Laboratory data

Q: What density has been measured for KGdO2 (R-3m, powder, α-NaFeO2 type, directly measured, not X-ray density)?
A: 5.65 g/cm³.

Task: give the experimental result for Ir(NH3)6Cl3 (288.65 K).
Answer: density 2.434 g/cm³

Q: What density has been measured for Cu5FeS4 (bornite, 298 K)?
A: 5.09 g/cm³.

Q: What density has been measured for Np (β, tetragonal, phase stable 553-850 K)?
A: 19.36 g/cm³.

Q: What density has been measured for Pb4FeSb6S14 (jamesonite, specific gravity)?
A: 5.63 g/cm³.

Q: What density has been measured for Fe3S (I-4, Cr3P type, 298 K)?
A: 7.033 g/cm³.

Task: give the experimental result for Np (α, 293 K).
Answer: density 20.45 g/cm³

Task: give the experimental result for AgTmTe2 (tetragonal, AgGdTe2 type).
Answer: density 7.78 g/cm³

Q: What density has been measured for VF3 (292 K)?
A: 3.363 g/cm³.

Task: give the experimental result for Cu9S5 (digenite, 298 K).
Answer: density 5.605 g/cm³

Q: What density has been measured for Th (1723 K)?
A: 11.097 g/cm³.

Q: What density has been measured for Fe5Zn21 (Γ1, face-centred cubic)?
A: 7.36 g/cm³.

Q: What density has been measured for ZnB22 (powder, β-rhombohedral boron type, 298 K)?
A: 2.86 g/cm³.

Q: What density has been measured for Pu (β, 423 K)?
A: 17.65 g/cm³.

Task: give the experimental result for Pb (printed as specific gravity, 273 K).
Answer: density 11.376 g/cm³

Q: What density has been measured for Li (given as specific gravity)?
A: 0.53 g/cm³.

Q: What density has been measured for W5Si3 (tetragonal)?
A: 14.56 g/cm³.

Task: give the experimental result for K2SeO3.
Answer: density 2.851 g/cm³

Task: give the experimental result for C (amorphous, film, diamond-like carbon, filtered arc, on WC or Si).
Answer: density 2.7 g/cm³

Q: What density has been measured for SiC (VLS whisker, 298 K)?
A: 3.2 g/cm³.

Task: give the experimental result for Hg3S2I2 (orthorhombic).
Answer: density 7.045 g/cm³

Task: give the experimental result for Sr3Ga2N4 (orthorhombic, calculated from X-ray cell).
Answer: density 5.204 g/cm³

Q: What density has been measured for SrHPO4 (orthorhombic, 288 K)?
A: 3.544 g/cm³.

Q: What density has been measured for FeSiO3 (ferrosilite)?
A: 3.9 g/cm³.